## SiO2 (α-quartz, isotropic average, 298 K)
Measured results
shear modulus: 44 GPa